Measured properties

- Sb2O3 (Fd-3m, senarmontite, mean over 15-99 C, artificial crystals, 288 to 372 K): heat capacity (measured) 109.9 J/(mol K)